Np (Im-3m, γ, bcc, above 576 C) by measurement -> unit cell a = 3.52 Å
Ti5Sn3 (P63/mcm, D8_8) by measurement -> unit cell a = 8.05 Å, c = 5.45 Å
MnO2 (γ) by measurement -> unit cell a = 13.7 Å, b = 2.867 Å, c = 4.46 Å
Au2AlZr (powder, CsCl type, annealed at 500 C; Cu2AlMn-type cell with doubled a not excluded) by measurement -> unit cell a = 3.281 Å
Sr3Ti2O7 (I4/mmm, Sr3Ti2O7 type) by measurement -> unit cell a = 3.9 Å, c = 20.38 Å
K2TeCl6 (Fm-3m, K2PtCl6 type (J1_1)) by measurement -> unit cell a = 10.16 Å
HZr2(PO4)3 (rhombohedral) by measurement -> unit cell a = 8.8 Å, c = 23.23 Å
YAl (CrB type (Bf)) by measurement -> unit cell a = 3.884 Å, b = 11.522 Å, c = 4.385 Å
Pb4Lu6Si6O24(OH)2 (apatite, hydrothermally synthesized) by measurement -> unit cell a = 9.64 Å, c = 6.75 Å
Eu0.27Ba7.22Al13Si29 (Pm-3n, type I clathrate, composition also given as Eu0.3Ba7.7Al14Si31) by measurement -> unit cell a = 10.631 Å
La1.9Ca1.1Cu2O6 by measurement -> unit cell a = 3.825 Å, c = 19.42 Å
CuCo2O4 (Fd-3m, spinel) by measurement -> unit cell a = 8.055 Å
Pb7Sb8S19 (heteromorphite, monoclinic) by measurement -> unit cell b = 11.93 Å
NaMnSi2O6 (namansilite (pyroxene), synthetic) by measurement -> unit cell a = 9.513 Å, b = 8.615 Å, c = 5.356 Å
Nd2WO3.03N1.97 (Fm-3m, powder, defect fluorite) by measurement -> unit cell a = 5.383 Å
BaGe4O9 (hexagonal) by measurement -> unit cell a = 11.61 Å, c = 4.74 Å
Mg2Th (Fd-3m, C15 Cu2Mg type, high-temperature phase) by measurement -> unit cell a = 8.57 Å
Tb2O3 (Ia-3, cubic C-type (bixbyite)) by measurement -> unit cell a = 10.729 Å
Ce3Zn22 (I41/amd, Pu3Zn22 type) by measurement -> unit cell a = 8.93 Å, c = 21.36 Å
(Lu0.097Y0.903)2SiO5 (Ce-doped, 298 K) by measurement -> unit cell a = 14.38 Å, b = 6.711 Å, c = 10.39 Å
Na2Si2O5 (high-temperature orthorhombic form) by measurement -> unit cell a = 6.428 Å, b = 15.45 Å, c = 4.909 Å
Pb2Al2O5 (cubic) by measurement -> unit cell a = 13.24 Å
CrTe (P63/mmc, NiAs type) by measurement -> unit cell a = 3.99 Å, c = 6.22 Å
KLaSiO4 (nepheline type) by measurement -> unit cell a = 11.01 Å, c = 8.96 Å